composition	unit cell (measured)
Sr3(PO4)2 (R-3m, palmierite)	a = 5.388 Å, c = 19.786 Å
MoC (P63/mmc, hexagonal, ABCACB Mo stacking)	a = 3.01 Å, c = 14.61 Å
UCo2 (Fd-3m, cubic Laves phase (MgCu2 type))	a = 7.005 Å
CuAlGeS4 (tetragonal)	a = 5.32 Å, c = 10.05 Å
PaO2 (cubic)	a = 5.507 Å
LaHg4 (bcc)	a = 10.968 Å
NbB (δ, CrB type)	a = 3.298 Å
GdB6 (Pm-3m, D2_1 (CaB6 type))	a = 4.12 Å
RbMnF3 (perovskite type)	a = 4.25 Å
Cu3P (hP24)	a = 6.954 Å, c = 7.149 Å
Al2ZnO4 (cubic)	a = 8.078 Å
TlAsS2 (lorandite, monoclinic cell setting with beta 127°45')	a = 15.023 Å, b = 11.315 Å, c = 6.102 Å
EuMn2Ge2 (I4/mmm, CeAl2Ga2 type)	a = 4.244 Å
YBaSrCu3O7 (ceramic, orthorhombic distorted perovskite, oxygen content 7-y, y not determined; sintered in O2)	a = 3.809 Å, b = 3.875 Å, c = 11.625 Å
YFe9Cr3 (I4/mmm, ThMn12 type)	a = 8.445 Å, c = 4.751 Å
MnGaF5 (β, CaFeF5 type)	b = 9.67 Å, c = 7.35 Å
Al2SiO5 (sillimanite)	c = 5.74 Å
AmBr3(H2O)6	a = 9.955 Å, b = 6.738 Å, c = 8.166 Å
Mg2Al4Si5O18 (cordierite, hexagonal)	a = 9.784 Å, c = 9.34 Å
Sb13Se16Br2(AlCl3.20Br0.80)5 (triclinic)	a = 9.084 Å, b = 19.607 Å, c = 21.511 Å
BeO (P63mc, bromellite, wurtzite type)	a = 2.69 Å, c = 4.34 Å
Ho6Cu8Ge8 (Gd6Cu8Ge8 type)	a = 13.84 Å, b = 6.62 Å, c = 4.17 Å
NpAsTe (P4/nmm, ZrSiS type)	a = 4.23 Å, c = 8.982 Å
HgAl2Se4 (I-4)	a = 5.7 Å, c = 10.7 Å